Reported measurements

composition & method & elastic constant C12 [GPa] \\
\hline
Fe0.91Si0.09 (cubic, 298 K) & experiment & 134 \\
ZrC0.94 (given for compositions ZrC0.94 to ZrC0.89, 298 K) & experiment & 99 \\
Ni (fcc, 300 K) & experiment & 153 \\
Mg (hcp) & experiment & 26 \\
LiF (cubic) & experiment & 48 \\
Na (Im-3m, bcc, 298 K) & experiment & 6.5 \\
Pd (adiabatic, 0 K) & experiment & 176 \\
NH4Cl (Pm-3m, CsCl type, at 10 MHz, 300 K) & experiment & 8.8 \\
Cu (80 K) & experiment & 124 \\
NH4Br (cubic) & experiment & 9.1 \\
Pb (extrapolated to 0 K, 0 K) & experiment & 45 \\
NaCl (293 K) & experiment & 12 \\
GaAs (F-43m, zincblende, 298 K) & experiment & 54 \\
Fe (Im-3m, bcc, 298 K) & experiment & 146 \\
NaCl (Fm-3m, rocksalt, adiabatic, 200 K) & experiment & 13 \\
AgBr (Fm-3m, rock salt) & experiment & 33 \\
Mg1.86Fe0.14SiO4 (olivine, 298 K) & experiment & 66 \\
In (I4/mmm, tetragonal, In type) & experiment & 40 \\
Hf (298 K) & experiment & 77 \\
PbTiO3 (tetragonal) & experiment & 90 \\
LaNi5 (hexagonal) & experiment & 97 \\
Fe2SiO4 (fayalite (olivine), 298 K) & experiment & 94 \\
Pb (cubic, adiabatic, 298 K) & experiment & 42 \\
Pb (Fm-3m, fcc, 300 K) & experiment & 41 \\